{"formula": "Al0.7Ga0.3As (film, acceptor, MBE-grown, p-type doped, for Be)", "source": "measured", "defect level above the valence band [meV]": 41}
{"formula": "Ge (monovalent acceptor, for divacancy-hydrogen complex (V2H))", "source": "measured", "defect level above the valence band [meV]": 80}